composition, source, refractive index
"TiO2 (at 1530 nm, in the basal plane)", experimental, 2.454
"CaAl2Si7O18(H2O)6 (Cm, at 589 nm, heulandite, middle principal value)", experimental, 1.5
"SiO2 (at 185.2 nm, quartz, in the basal plane, 291 K)", experimental, 1.6759
"Mg2Al2SiO5(OH)4 (at 589 nm, amesite, uniaxial natural mineral, in the basal plane)", experimental, 1.597
"SiO2 (P6222, at 589 nm, high (β) quartz, mean over directions, high-temperature form)", experimental, 1.54
"K2B4O5(OH)4(H2O)2 (at 589 nm, least principal value)", experimental, 1.465
"NiSO4(H2O)7 (at 486 nm, orthorhombic, middle principal value)", experimental, 1.4949
"RbCr(SO4)2(H2O)12 (at 718 nm, alum, relative to air, 285 to 290 K)", experimental, 1.4766
"Mn3CaNaHSi5O15 (at 589 nm, marsturite, greatest principal value)", experimental, 1.708
"Mn7Zn4(AsO4)2(SiO4)2(OH)8 (at 589 nm, kolicite)", experimental, 1.786
"KHSi2O5 (at 589 nm, orthorhombic, least principal value)", experimental, 1.48
"SiO2 (amorphous, at 4000 nm, fused quartz)", experimental, 1.389
"ZrO2 (P21/c, at 550 nm, baddeleyite, mean index)", experimental, 2.17
"BaZnF4 (Cmc21, along c axis (A21am setting), greatest principal value)", experimental, 1.5215
"BaB2O4 (at 404.66 nm, β, in the basal plane)", experimental, 1.6927
"Ca(IO3)2(H2O)6 (at 1060 nm, along c, 298 K)", experimental, 1.653
GaAs (at 871 nm), experimental, 3.655
"Ca10Si5O20(H2O)6 (at 589 nm, middle principal value)", experimental, 1.62
"Cu (film, at 600 nm)", experimental, 0.19
"Ca3(VO4)2(H2O)8.5 (at 589 nm, tetragonal, single index given)", experimental, 1.795
"Se (film, at 600 nm)", experimental, 2.78
"FeOOH (at 589 nm, goethite (α), least principal value)", experimental, 2.26
"CaSe (Fm-3m, at 589 nm, B1)", experimental, 2.274
"SnO2 (at 589 nm, cassiterite, least principal value)", experimental, 2.002
"Na4CaAl12(PO4)8(OH)18(H2O)6 (at 589 nm, wardite, natural crystal, Montebras, in the basal plane)", experimental, 1.586
"MgSO4(H2O)7 (at 589 nm, epsomite)", experimental, 1.46
"MgGa2O4 (Fd-3m, at 800 nm, spinel)", experimental, 1.869
"BaSO4 (at 589 nm, barite, mean index)", experimental, 1.64
Cu (at 800 nm), experimental, 0.17
"K2Pt(NO2)4Br2 (isomer with Br trans to NO2, greatest principal value)", experimental, 1.906
"Cu2Pb5(SO4)3(CO3)(OH)6 (caledonite, blue light, middle principal value)", experimental, 1.864
"LiGaO2 (at 500 nm, orthorhombic, least principal value)", experimental, 1.7477